Table 1. Band gap of some solids
Material	$E_g$ (eV)
In₄Te₃	0.48
CuInSnSe₄	0.71